Experimental results

- CuFeS2 (I-42d, powder, chalcopyrite, relative to alpha-Fe, for Fe, 80 K): isomer shift (experimental) 0.37 mm/s
- Eu2FeSbO7 (Fd-3m, powder, pyrochlore, relative to alpha-Fe, for Fe, 298 K): isomer shift (experimental) 0.38 mm/s
- Au (against 197Au in Pt source, for Au): isomer shift (experimental) -1.22 mm/s
- Ru (dilute 181Ta impurity in host metal (181W source), relative to Ta metal absorber, for Ta, 298 K): isomer shift (experimental) -27.5 mm/s